Q: What unit cell has been measured for MgCr2O4 (Fd-3m, picrochromite, spinel, 299 K)?
A: a = 8.333 Å.

Q: What unit cell has been measured for NaAlSi3O8 (low albite, 299 K)?
A: a = 8.139 Å, b = 12.788 Å, c = 7.16 Å.

Task: give the experimental result for CaSO4 (anhydrite).
Answer: unit cell a = 6.23 Å, b = 6.97 Å, c = 6.98 Å

Task: give the experimental result for Na8Al6Si6O24SO4 (P-43m, nosean).
Answer: unit cell a = 9.05 Å